Values from experiment

## C (graphite, 293 K)
Measured results
heat capacity: 8.05 J/(mol K)

## Ge (298 K)
Measured results
heat capacity: 23.37 J/(mol K)

## Pb (commercially pure, approximate)
Measured results
heat capacity: 26.9 J/(mol K)

## NaBr (Fm-3m, B1, 298 K)
Measured results
heat capacity: 51.89 J/(mol K)

## Na2S2O3(H2O)5
Measured results
heat capacity: 409 J/(mol K)

## Bi (R-3m, α-As type, 298 K)
Measured results
heat capacity: 25.52 J/(mol K)

## MgSiO3 (enstatite, 298 K)
Measured results
heat capacity: 82.1 J/(mol K)

## TiS (298.15 K)
Measured results
heat capacity: 48.1 J/(mol K)

## Au (Regnault 1840s value)
Measured results
heat capacity: 26.73 J/(mol K)

## CrN (Fm-3m, rock-salt, 298 K)
Measured results
heat capacity: 51 J/(mol K)

## Ga (300 K)
Measured results
heat capacity: 25 J/(mol K)

## ZnCO3 (298 K)
Measured results
heat capacity: 80.17 J/(mol K)